Measured properties

- AgBr (Fm-3m, rocksalt, for Ag): Frenkel pair formation energy (measured) 1.3 eV
- BaF2 (Fm-3m, fluorite, anion Frenkel pair, formation enthalpy, for F): Frenkel pair formation energy (measured) 1.9 eV
- AgCl (for Ag): Frenkel pair formation energy (measured) 1.5 eV
- AgBr (formation enthalpy, for Ag): Frenkel pair formation energy (measured) 1.2 eV
- ZnO (singly charged defects, for Zn): Frenkel pair formation energy (measured) 4.4 eV
- BaF2 (anion Frenkel enthalpy, for F): Frenkel pair formation energy (measured) 1.8 eV
- AgBr (Fm-3m, rocksalt, Debye-Hückel corrected, for Ag): Frenkel pair formation energy (measured) 1.1 eV
- AgCl (Fm-3m, rocksalt, Debye-Hückel corrected, for Ag): Frenkel pair formation energy (measured) 1.6 eV
- UO2 (for O): Frenkel pair formation energy (measured) 3.1 eV
- Cu (stage I stored energy release per interstitial-vacancy pair, deuteron-irradiated, for Cu): Frenkel pair formation energy (measured) 5.2 eV
- AgBr (per Frenkel pair, enthalpy, for Ag): Frenkel pair formation energy (measured) 1.2 eV
- AgBr (Fm-3m, rocksalt, no Debye-Hückel correction, for Ag): Frenkel pair formation energy (measured) 1.1 eV
- PbF2 (Fm-3m, β, anion Frenkel pair, for F): Frenkel pair formation energy (measured) 0.88 eV